formula & method & density [g/cm³] \\
\hline
NiO (cubic, 298 K) & experiment & 6.67 \\
Mn3Nb10O28 (powder, 287 to 291 K) & experiment & 4.97 \\
BaFe12O19 (P63/mmc, magnetoplumbite, 298 K) & experiment & 5.3 \\
KGaSnS4 (cubic) & experiment & 3.19 \\
Ba (293 K) & experiment & 3.61 \\
Yb(IO3)3 (calculated X-ray density) & experiment & 6.03 \\
SrBr2 (297 K) & experiment & 4.2 \\
Mn3Sm2(NO3)12(H2O)24 (273 K) & experiment & 2.188 \\
Ag6GeS4Cl2 (orthorhombic, calculated from X-ray cell) & experiment & 5.505 \\
Mg2Sn (1018 K) & experiment & 3.455 \\
FeS (troilite, specific gravity of mineral) & experiment & 4.7 \\
Pb (specific gravity at 60/60 F) & experiment & 11.337 \\
Na2HAsO4(H2O)12 (293 K) & experiment & 1.72 \\
Al2O3 (R-3c, sapphire, nominal handbook value) & experiment & 3.98 \\
WC (hexagonal) & experiment & 15.7 \\
Cu3YS3 (P-3, trigonal) & experiment & 4.9 \\